Reported measurements

As measured, PbSe (Fm-3m, rock-salt, band edge, L point, transverse) is found to have an electron mass of 0.04 m_e.
Ga0.5In0.5Sb (polycrystal, 1e+18 carriers per cm³, n-type, 300 K) was studied experimentally, and its electron mass equals 0.039 m_e.
ZnS (F-43m, zincblende, cyclotron mass at 117 meV photon energy) was studied experimentally, and its electron mass equals 0.19 m_e.
InAs (1e+17 carriers per cm³, n-type, liquid-nitrogen temperature, 77 K) was studied experimentally, and its electron mass equals 0.03 m_e.
As measured, Bi0.83Sb0.17 (6.4e+14 carriers per cm³, cyclotron mass at Fermi level, L-point ellipsoid axis, along C2) is found to have an electron mass of 0.064 m_e.
AlAs (F-43m, zincblende) was studied experimentally, and its electron mass equals 0.79 m_e.
As measured, CdS (weighted average over directions) is found to have an electron mass of 0.21 m_e.
As measured, InAs (k = 0 minimum) is found to have an electron mass of 0.021 m_e.
As measured, InAs0.315Sb0.685 (polycrystal, 333 K) is found to have an electron mass of 0.015 m_e.
As measured, InAs is found to have an electron mass of 0.026 m_e.
As measured, TlCl (polaron mass) is found to have an electron mass of 0.56 m_e.
SiC (R3m, 15R) was studied experimentally, and its electron mass equals 1 m_e.
BaSnO3 (Pm-3m, film, 7.6e+20 carriers per cm³, cubic perovskite, heavily n-type doped, nonparabolic band) was studied experimentally, and its electron mass equals 0.36 m_e.
As measured, GaP (n-type, cyclotron mass, B along [111]) is found to have an electron mass of 0.4 m_e.
SiC (4H, density-of-states) was studied experimentally, and its electron mass equals 0.77 m_e.
Si (Fd-3m, diamond cubic, density-of-states, per valley, 300 K) was studied experimentally, and its electron mass equals 0.33 m_e.
As measured, GaAs (F-43m, film, 1e+13 carriers per cm³, zincblende, high-purity epitaxial, 4 to 115 K) is found to have an electron mass of 0.065 m_e.
As measured, ZnTe is found to have an electron mass of 0.12 m_e.
As measured, Ge (transverse, 4 K) is found to have an electron mass of 0.082 m_e.
As measured, GaAs (band bottom) is found to have an electron mass of 0.067 m_e.
As measured, CdS is found to have an electron mass of 0.24 m_e.
As measured, GaAs (density-of-states) is found to have an electron mass of 0.063 m_e.
As measured, PbTe (cubic, 298 K) is found to have an electron mass of 0.22 m_e.
InAs0.55Sb0.45 (film, 4e+18 carriers per cm³, heavily doped, vapor deposited, 300 K) was studied experimentally, and its electron mass equals 0.038 m_e.
Si (density-of-states, all 6 valleys included) was studied experimentally, and its electron mass equals 1.1 m_e.
InSb (band edge) was studied experimentally, and its electron mass equals 0.013 m_e.
CdSe (at Γ) was studied experimentally, and its electron mass equals 0.13 m_e.
ZnS (weighted average over directions) was studied experimentally, and its electron mass equals 0.3 m_e.
As measured, Cd0.15Hg0.85Te is found to have an electron mass of 0.007 m_e.
InSb (evaluated with experimental g-factor of 70, 80 K) was studied experimentally, and its electron mass equals 0.013 m_e.
As measured, GaSb (weighted average over directions) is found to have an electron mass of 0.042 m_e.
As measured, ZnS (cubic) is found to have an electron mass of 0.31 m_e.